Experimental results

By experiment, one obtains for KNbO3 (tetragonal to cubic transition) a ferroelectric Curie temperature of 434 °C.